According to lab measurements, CdO (298 K) has an electron mobility of 120 cm²/(V s). According to lab measurements, C (Fd-3m, diamond, natural diamond) has an electron mobility of 2000 cm²/(V s). According to lab measurements, In2O3 (1.4e+21 carriers per cm³, n-type, 298 K) has an electron mobility of 103 cm²/(V s). According to lab measurements, Sm0.1Co4Sb12 (1.3e+20 carriers per cm³, skutterudite, nominal composition, measured void occupancy 2.6%) has an electron mobility of 8.6 cm²/(V s). In the laboratory, GaN (film, 3.7e+18 carriers per cm³, n-type, Si-doped epitaxial film on sapphire, Hall) shows an electron mobility of 234 cm²/(V s). In the laboratory, Al0.22Ga0.78As (film, 1.4e+15 carriers per cm³, Si-doped, MBE-grown, Hall, 298 K) shows an electron mobility of 3870 cm²/(V s). According to lab measurements, Ga0.55In0.45Sb (polycrystal, 6.3e+17 carriers per cm³, 300 K) has an electron mobility of 12500 cm²/(V s). In the laboratory, SiC (F-43m, film, β (3C), n-type epilayer on α-SiC substrate, approximate, Hall) shows an electron mobility of 470 cm²/(V s). According to lab measurements, InSb (2.2e+14 carriers per cm³, undoped, n-type, Hall, 77 K) has an electron mobility of 400000 cm²/(V s). In the laboratory, ZnO (film, 2.4e+17 carriers per cm³, n-type, c-axis-oriented epitaxial film on sapphire, in the basal plane, Hall, 80 K) shows an electron mobility of 7.83 cm²/(V s). In the laboratory, HgGa2Se4 (I-4, thiogallate, rough value, 298 K) shows an electron mobility of 400 cm²/(V s). In the laboratory, Al0.09Ga0.91N (5e+18 carriers per cm³, Hall, 300 K) shows an electron mobility of 35 cm²/(V s). In the laboratory, GaAs (n-type, ND 1.06e15, NA 3.27e14 cm-3, Hall, 77 K) shows an electron mobility of 72000 cm²/(V s). In the laboratory, ZnO (undoped) shows an electron mobility of 180 cm²/(V s). According to lab measurements, Ge (n+ Sb-diffused layer about 2.5 um deep, graded doping, peak Sb 5e18 cm-3, Hall) has an electron mobility of 607 cm²/(V s). According to lab measurements, GaSe has an electron mobility of 40 cm²/(V s). In the laboratory, GaAs (relatively pure, 300 K) shows an electron mobility of 8000 cm²/(V s). In the laboratory, ZnS (high purity, 300 K) shows an electron mobility of 180 cm²/(V s). In the laboratory, SiC (1e+16 carriers per cm³, 4H, n-type, carriers field is donor concentration, in the basal plane) shows an electron mobility of 800 cm²/(V s). In the laboratory, C (Fd-3m, diamond, type I, field to 500 V/cm, drift, 120 K) shows an electron mobility of 8000 cm²/(V s). According to lab measurements, CdIn2S4 (1.3e+19 carriers per cm³, grown from stoichiometric melt, Hall, 120 K) has an electron mobility of 400 cm²/(V s). In the laboratory, GaSb (film, 5e+16 carriers per cm³, n-type, MBE and LPE layers, approximate, Hall, 295 K) shows an electron mobility of 3000 cm²/(V s). In the laboratory, Y3Fe5O12 (1273 K) shows an electron mobility of 0.014 cm²/(V s). In the laboratory, Si (Fd-3m, diamond, varies with doping density, 300 K) shows an electron mobility of 1200 cm²/(V s). In the laboratory, Si (film, 1e+16 carriers per cm³, epitaxial on Si, low defect density, 300 K) shows an electron mobility of 1100 cm²/(V s). According to lab measurements, CoSbS (1.5e+19 carriers per cm³, 2 at% Se added, n-type, 298 K) has an electron mobility of 5.9 cm²/(V s). In the laboratory, Pb0.87Sn0.13Te (1.4e+17 carriers per cm³, n-type, Hall, 4.2 K) shows an electron mobility of 780000 cm²/(V s). According to lab measurements, Si (approximate, at doping concentration 1e19 cm-3, 300 K) has an electron mobility of 90 cm²/(V s). According to lab measurements, Bi2Te3 (rhombohedral, 300 K) has an electron mobility of 800 cm²/(V s). According to lab measurements, GaAs (6e+15 carriers per cm³, n-type, undoped, grown by liquid epitaxy, 300 K) has an electron mobility of 6700 cm²/(V s). According to lab measurements, Si (298 K) has an electron mobility of 1100 cm²/(V s). According to lab measurements, Si (pure, intrinsic, 300 K) has an electron mobility of 1350 cm²/(V s).